composition	defect level below the conduction band (experimental) [eV]
Si (interstitial, deeper electron trap E2, for V)	0.45